Values from experiment

| formula | monoclinic angle β [°], measured |
|---|---|
| Se2S6 (gamma-sulfur type, monoclinic, approximate composition, prepared from S:Se = 7:1) | 124.56 |